Measured properties

[measured] Ba2In2O5 (Pm-3m, cubic perovskite, high-temperature phase, above about 1040 C): unit cell = a = 4.274 Å
[measured] LaPdO3 (orthorhombic, Pbnm setting): unit cell = a = 5.589 Å, b = 5.85 Å, c = 7.866 Å
[measured] Ca4P6O19 (trömelite, triclinic, composition uncertain): unit cell = a = 9.4 Å, b = 13.39 Å, c = 7.07 Å
[measured] FeAsS (arsenopyrite type, 298 K): unit cell = c = 5.787 Å
[measured] Ti0.51Fe0.49 (Pm-3m, B2 (CsCl type)): unit cell = a = 2.98 Å
[measured] Nb2O5 (B-Nb2O5, B2/b setting, unique axis c, gamma 105.05 deg): unit cell = a = 12.73 Å, b = 5.56 Å, c = 4.88 Å
[measured] Zr2Al3 (orthorhombic): unit cell = a = 9.62 Å, b = 13.934 Å, c = 5.58 Å
[measured] ZrO2 (cotunnite): unit cell = a = 3.328 Å, b = 5.565 Å, c = 6.503 Å
[measured] InSb (InSb-II, tetragonal, metastable, quenched at 77 K from 26 kbar and 373 K): unit cell = a = 5.862 Å, c = 3.105 Å
[measured] Cs2Mo6Se6 (P63/m): unit cell = a = 9.533 Å
[measured] NdOs4P12 (Im-3, skutterudite): unit cell = a = 8.079 Å
[measured] Mg2NiH4 (low-temperature monoclinic): unit cell = a = 12.99 Å, b = 6.39 Å, c = 6.598 Å